Measured properties

NaFeSO4F by measurement -> unit cell a = 6.674 Å, b = 8.699 Å, c = 7.187 Å
AuSb2 (Pa-3, C2 (pyrite type)) by measurement -> unit cell a = 6.64 Å